Measured properties

formula	core-level binding energy (measured) [eV]
Xe (solid, M5 (3d5/2), frozen solid, for Xe)	671.3
Pd0.402Ag0.598 (3p1/2, for Pd)	559.5
SiO2 (amorphous, film, 1s, thick bulk-like oxide on Si, for O)	534
WS2 (powder, S 2p1/2, for S)	163.78
Ra (6p1/2, for Ra)	19
Na2SeO3 (3p1/2, for Se)	170
Lu (4d5/2, for Lu)	196.2
Ca1.97Sm0.03GaNbO6 (Pnma, powder, double perovskite, 3d3/2, C 1s referenced, for Sm)	1109.8
BN (P63/mmc, hexagonal, N 1s, relative to Fermi level, for N)	398.3
K2HfF6 (4d5/2, for Hf)	217.5
Nb2O5 (Nb 3d5/2, for Nb)	207.1
Zn3(PO4)2 (1s, C 1s reference at 285 eV, for O)	532.1
As4S4 (3d, for As)	43.1
Mo2S3 (3d5/2, for Mo)	228.7
GaN (P63mc, film, wurtzite, 2p1/2, ultrathin printed film, for Ga)	1144.8
HfO2 (film, 4f5/2, Hf4+ component, C 1s at 285.0 eV, for Hf)	18.83
Se (3p3/2, for Se)	159.9
LiCl (2p3/2, relative to conduction band bottom, for Cl)	201.6
RbI (4d3/2, for I)	50.6
Y2Mo3O12 (1s, lattice Mo-O-Y component, undoped, for O)	530.6
Ce (M3, for Ce)	1186
P (2s, relative to valence band top, for P)	189
K2Pd(CN)6 (3d3/2, for Pd)	344.4
Li2Si2O5 (polycrystal, orthorhombic, O 1s, bridging oxygen, lower component, recovered after crystallization at 4 GPa, for O)	531.7
YH1.73 (4p3/2, for Y)	24.2
PrOCl (O 1s main peak, before sputtering, C 1s at 284.6 eV, for O)	529
ZnS (Zn 2p3/2, C 1s = 285 eV reference, for Zn)	1022
Zr (2p1/2, for Zr)	2307
Cr (2p1/2, relative to Fermi level, for Cr)	583.8
Ga (3d5/2, relative to Fermi level, for Ga)	18.7
ZnS (2p3/2, for S)	161.2
Li2O (O 1s, for O)	528.3